The band gap of iron germanium sulfide (Fe2GeS4) (1.36 eV) is narrower than that of Tl4GeS4 (2.1 eV).